{"formula": "ErMn2Ge2 (K1)", "source": "lab-measured", "magnetic anisotropy constant [MJ/m³]": -42}
{"formula": "Fe0.1Ni0.9 (K1; composition in %, 293 K)", "source": "lab-measured", "magnetic anisotropy constant [MJ/m³]": -0.0007}
{"formula": "Fe0.933Si0.067 (3.5 wt% Si, 298 K)", "source": "lab-measured", "magnetic anisotropy constant [MJ/m³]": 0.034}
{"formula": "Fe3O4 (123 K)", "source": "lab-measured", "magnetic anisotropy constant [MJ/m³]": 0.0025}
{"formula": "BaFe18O27 (K1, hexagonal ferrite, 298 K)", "source": "lab-measured", "magnetic anisotropy constant [MJ/m³]": 0.3}
{"formula": "CoFe2O4", "source": "lab-measured", "magnetic anisotropy constant [MJ/m³]": 0.25}
{"formula": "Co (Fm-3m, fcc)", "source": "lab-measured", "magnetic anisotropy constant [MJ/m³]": -0.12}
{"formula": "BaFe18O27 (W-type hexaferrite, uniaxial constant K1' of hexagonal crystal, 298 K)", "source": "lab-measured", "magnetic anisotropy constant [MJ/m³]": 0.3}
{"formula": "Fe (77 K)", "source": "lab-measured", "magnetic anisotropy constant [MJ/m³]": 0.0515}
{"formula": "Co (hexagonal, K1, 298 K)", "source": "lab-measured", "magnetic anisotropy constant [MJ/m³]": 0.461}
{"formula": "Y2Fe17 (P63/mmc, Th2Ni17 type)", "source": "lab-measured", "magnetic anisotropy constant [MJ/m³]": -0.4}
{"formula": "SmCo4B (K1, 4.2 K)", "source": "lab-measured", "magnetic anisotropy constant [MJ/m³]": 22.3}
{"formula": "Y3Fe4.95Si0.05O12 (Ia-3d, garnet, 293 K)", "source": "lab-measured", "magnetic anisotropy constant [MJ/m³]": -0.000217}
{"formula": "BaFe12O19 (uniaxial constant Ku1, 293 K)", "source": "lab-measured", "magnetic anisotropy constant [MJ/m³]": 0.32}
{"formula": "Co0.2Ni0.8 (nominal composition, 298 K)", "source": "lab-measured", "magnetic anisotropy constant [MJ/m³]": -0.0004}
{"formula": "Li0.5Fe2.5O4", "source": "lab-measured", "magnetic anisotropy constant [MJ/m³]": -0.0085}